Reported measurements

GeO2 (quartz-like, to amorphous, bulk material, approximate) was studied experimentally, and its transition pressure equals 6 GPa. MnTiO3 (R3c, LiNbO3 type (MnTiO3 II), to orthorhombic perovskite, reversible, approximate value, 298 K) was studied experimentally, and its transition pressure equals 2.5 GPa. CaMg(CO3)2 (dolomite, to dolomite II) was studied experimentally, and its transition pressure equals 20 GPa. As measured, RhSb3 (Im-3, skutterudite, onset of irreversible isosymmetric self-insertion of pnicogen into voids) is found to have a transition pressure of 20 GPa. As measured, Se (Se-III, to Se-IV, starting from trigonal Se) is found to have a transition pressure of 28 GPa. As measured, Ho (Fm-3m, cF4-Cu type, to hR24-Pr type, 298 K) is found to have a transition pressure of 58 GPa. As measured, AgNO3 (between modifications I and II, 330 K) is found to have a transition pressure of 0.8826 GPa. AgGaS2 (second transition, to disordered NaCl or alpha-NaFeO2 structure, 300 K) was studied experimentally, and its transition pressure equals 11.6 GPa. As measured, La (Fm-3m, β, fcc (Cu type), to La-IV, hR24, 298 K) is found to have a transition pressure of 7 GPa. AlSb (ZnS type, to NaCl or NiAs type (coordination 4 to 6)) was studied experimentally, and its transition pressure equals 5.3 GPa. Sc (P63/mmc, α, hcp (Mg type), to Sc-II, incommensurate host/guest tI10.6, 298 K) was studied experimentally, and its transition pressure equals 20.5 GPa. As measured, Si (Cmce, Cmca, to hcp, approximate) is found to have a transition pressure of 42 GPa. Y3Fe5O12 (polycrystal, garnet, to amorphous, irreversible) was studied experimentally, and its transition pressure equals 48 GPa. As measured, NaBH4 (tetragonal, to orthorhombic BaSO4-type Pnma, approximate, 298 K) is found to have a transition pressure of 9 GPa. As measured, K (to K-IIIb, 300 K) is found to have a transition pressure of 31 GPa. EuH2 (Pnma, to P63/mmc, in H2 medium) was studied experimentally, and its transition pressure equals 7.2 GPa. CaCO3 (CaCO3-III, to CaCO3-VI, on compression, 298 K) was studied experimentally, and its transition pressure equals 16.8 GPa. As measured, Yb (cI2 (W type), to hP2 (Mg type), 298 K) is found to have a transition pressure of 26 GPa. Fe2O3 (R-3c, hematite, to post-perovskite, Cmcm, with laser heating) was studied experimentally, and its transition pressure equals 68 GPa. CuLaO2 (R-3m, polycrystal, delafossite, to lower-symmetry high-pressure phase) was studied experimentally, and its transition pressure equals 1.8 GPa. As measured, CaCO3 (calcite I, to calcite II) is found to have a transition pressure of 1.5 GPa. As measured, ZnS (298 K) is found to have a transition pressure of 15.4 GPa. AlH3 (R-3c, α, to monoclinic semiconducting phase) was studied experimentally, and its transition pressure equals 64 GPa. As measured, RbCl (273 K) is found to have a transition pressure of 0.5492 GPa.